Experimental results

formula & method & thermal conductivity [W/(m K)] \\
\hline
SiO2 (amorphous, 333 K) & experiment & 1.4 \\